Laboratory data

composition, source, linear thermal expansion coefficient [10⁻⁶/K]
Si, measured, 2.55
NaCl (75 K), measured, 19